Measured properties

Experiments find that Rh (initial density of shock-compression samples) has a density of 12.43 g/cm³.

Experiment gives Au (fcc, given as specific gravity) a density of 19.3 g/cm³.

Experiments find that Nd4S7 has a density of 5.32 g/cm³.

Experiment gives Ba3Ga3N5 (monoclinic, calculated from X-ray cell) a density of 6.004 g/cm³.

Experiment gives Hg2TeO3 (Pma2, magnolite) a density of 8.12 g/cm³.

Experiments find that Fe3Al2(SiO4)3 (garnet) has a density of 4.32 g/cm³.

Experiment gives Mg3Si2O5(OH)4 (chrysotile, approximate specific gravity) a density of 2.5 g/cm³.

Experiment gives Ca2Y2CO3Si4O12(H2O) (kainosite) a density of 3.5 g/cm³.

Experiment gives Ni a density of 8.874 g/cm³.

Experiment gives YbB6 (cubic, theoretical (X-ray) density) a density of 5.55 g/cm³.

Experiments find that TaTe2 (monoclinic, 298 K) has a density of 9.4 g/cm³.

Experiments find that KNa3Al4Si4O16 (P63, nepheline, from cell volume) has a density of 2.679 g/cm³.